Values from experiment

| formula | refractive index, lab-measured |
|---|---|
| CdTe (at 488 nm, 298 K) | 3.1 |
| SrTiO3 (at 656.3 nm, 294 K) | 2.3788 |
| Cu (film, at 1690 nm) | 0.58 |
| Na2HPO4(H2O)12 (at 589 nm, middle principal value, 298 K) | 1.436 |
| NaHSO4 (at 589 nm, triclinic, least principal value) | 1.43 |
| CdCl2(H2O)2.5 (monoclinic, single value listed for biaxial crystal) | 1.6513 |
| K2PtF6 (middle principal value) | 1.532 |
| Ge (Fd-3m, at 10000 nm, diamond) | 4.02 |